compound	linear thermal expansion coefficient (experimental) [10⁻⁶/K]
ZrW2O8 (orthorhombic, approximate, above 350 K, along b)	4.5